Measured properties

| compound | unit cell, measured |
|---|---|
| Pb3Sb2S6 (orthorhombic) | a = 11.36 Å |
| Mg2NiH4 (low-temperature monoclinic) | a = 14.343 Å, b = 6.404 Å, c = 6.483 Å |
| Bi4Rh (bcc) | a = 14.927 Å |
| W2B5 (ceramic, 298 K) | a = 2.986 Å, c = 13.894 Å |
| Tb2Rh3Ge5 (Lu2Co3Si5 type) | a = 9.951 Å, b = 12.046 Å, c = 5.849 Å |
| SbBr3 (β) | a = 8.25 Å, b = 9.96 Å, c = 6.68 Å |
| C (Fd-3m, diamond, bulk) | a = 3.567 Å |
| W (bcc) | a = 3.159 Å |